Experimental results

[experimental] CaSO4 (orthorhombic, 298 K): density = 2.96 g/cm³
[experimental] UO2SO4(H2O)3 (Pnma): density = 3.84 g/cm³